Experimental results

Task: give the experimental result for Ni(IO3)2 (298 K).
Answer: formation enthalpy -124.5 kcal/mol

Q: What formation enthalpy has been measured for MnBr2(H2O)4 (298 K)?
A: -367.5 kcal/mol.

Q: What formation enthalpy has been measured for IrS3 (298 K)?
A: -26.3 kcal/mol.

Task: give the experimental result for Na2H2P2O5.
Answer: formation enthalpy -506 kcal/mol